Laboratory data

According to lab measurements, Al(UO2)2(VO4)2(OH)(H2O)11 (at 589 nm, vanuralite, middle principal value) has a refractive index of 1.85. In the laboratory, Gd2(MoO4)3 (at 457.9 nm, along a) shows a refractive index of 1.8762. In the laboratory, Y2O3 (film, sputtered polycrystalline film) shows a refractive index of 1.89. According to lab measurements, CsH2AsO4 (at 633 nm, tetragonal, along c) has a refractive index of 1.55. According to lab measurements, ZnS (P63mc, at 589 nm, wurtzite, artificial crystals, in the basal plane) has a refractive index of 2.356. In the laboratory, Be(NH2SO3)2 (at 589 nm, middle principal value) shows a refractive index of 1.563. In the laboratory, Ce2(SO4)3(H2O)9 (P63/m, at 589.3 nm, in the basal plane) shows a refractive index of 1.575. According to lab measurements, CsCl (extrapolated to infinite wavelength, coordination number 8) has a refractive index of 1.619. In the laboratory, PbFe6(SO4)4(OH)12 (at 589 nm, plumbojarosite, in the basal plane) shows a refractive index of 1.875. According to lab measurements, LiNbO3 (at 633 nm, trigonal, congruent composition, in the basal plane) has a refractive index of 2.2868. In the laboratory, CaSe (at 555 nm) shows a refractive index of 2.292. According to lab measurements, NaAlSi3O8 (albite, average refractive index) has a refractive index of 1.529.